Values from experiment

By experiment, one obtains for YAlO3 (at 589 nm, didymium-doped, maker's value) a refractive index of 1.9.
Measurements on K2Mg2(SO4)3 (at 589 nm, langbeinite) yield a refractive index of 1.5.
By experiment, one obtains for (NH4)2SO4 (at 589 nm, orthorhombic) a refractive index of 1.5.
Measurements on LiB3O5 (Pna21, at 1100 nm, least principal value) yield a refractive index of 1.6.
Measurements on KNbO3 (at 532.1 nm, point group mm2, middle principal value) yield a refractive index of 2.3.
Measurements on CaSO4 (at 589 nm, anhydrite (insoluble, orthorhombic), greatest principal value) yield a refractive index of 1.6.
Measurements on GaAs (at 826.6 nm) yield a refractive index of 3.7.
By experiment, one obtains for CuSO4 (at 589 nm, hydrocyanite, single tabulated value) a refractive index of 1.7.
By experiment, one obtains for Si (at 11000 nm) a refractive index of 3.4.
Measurements on Al2O3 (R-3c, sapphire) yield a refractive index of 1.8.
Measurements on Hg2OCl (at 589 nm, terlinguaite, biaxial crystal) yield a refractive index of 2.6.
Measurements on LiB3O5 (long-wavelength electronic limit n_inf, extrapolated, least principal value) yield a refractive index of 1.6.
Measurements on FeSi2 (film, at 193.7 nm, β, orthorhombic, polycrystalline film) yield a refractive index of 1.
By experiment, one obtains for CaSiO3 (at 589 nm, parawollastonite, greatest principal value) a refractive index of 1.6.
By experiment, one obtains for ZnO (for red light, approximate) a refractive index of 2.
Measurements on CaMgSi2O6 (at 589 nm, diopside, middle principal value) yield a refractive index of 1.7.